Experimental results

- Ni2PSn (Ni2PSn type, annealed at 700 °C, in Ni-P-Sn multiphase sample): unit cell (experimental) c = 5.09 Å
- Na0.67Co(Fe(CN)6)0.67 (Fm-3m, cubic, contains 15 wt% water): unit cell (experimental) a = 10.3 Å
- Zn1.31Ca1.32Pb0.25Te1.04O6 (yafsoanite, cubic): unit cell (experimental) a = 12.621 Å
- Th0.631Pu0.369O2 (298 K): unit cell (experimental) a = 5.526 Å
- Sr2InF7 (monoclinic): unit cell (experimental) a = 5.466 Å, b = 12.243 Å, c = 8.255 Å
- Cu2HgGeS4 (orthorhombic, high-temperature modification): unit cell (experimental) b = 6.555 Å
- Pt (cubic): unit cell (experimental) a = 3.92 Å
- BaFe12O19 (hexagonal): unit cell (experimental) a = 5.894 Å, c = 23.215 Å